Measured properties

Experiment gives Ru (residual resistivity subtracted, 100 K) a resistivity of 1.2 μΩ cm.

Experiment gives Ag0.798Pd0.202 (20 wt% Pd, 298 K) a resistivity of 10 μΩ cm.

Experiments find that MoSi2 (tetragonal) has a resistivity of 22 μΩ cm.

Experiment gives AuAl2 a resistivity of 7.9 μΩ cm.